Laboratory data

According to lab measurements, HgIn2Te4 (I-42m, defect stannite, in the basal plane, 300 K) has a static permittivity of 11.
According to lab measurements, Ba3ZnTa2O9 (ceramic, hexagonal ordered perovskite, at 12 GHz, sintered 1350 C for 120 h, density 7.73 g/cm3) has a static permittivity of 30.
In the laboratory, InP (F-43m, zincblende, 300 K) shows a static permittivity of 12.
In the laboratory, InSb (300 K) shows a static permittivity of 18.
According to lab measurements, LiTaO3 (trigonal (3m), along c) has a static permittivity of 45.
According to lab measurements, SiO2 (quartz, free (constant stress), in the basal plane) has a static permittivity of 4.5.
According to lab measurements, KH2PO4 (tetragonal, small-signal, in the basal plane, 298 K) has a static permittivity of 42.
In the laboratory, Bi4Ti3O12 (at 1 kHz, 298 K) shows a static permittivity of 112.
According to lab measurements, Al2O3 (R-3c, ceramic, corundum, at 1 kHz, 99.9% pure, 1-6 um grains, 298 K) has a static permittivity of 9.9.
According to lab measurements, BaSr4Ta4O15 (ceramic, at microwave frequencies) has a static permittivity of 32.
In the laboratory, Ba2Ti9O20 (ceramic, microwave frequency) shows a static permittivity of 39.
In the laboratory, AlN shows a static permittivity of 9.1.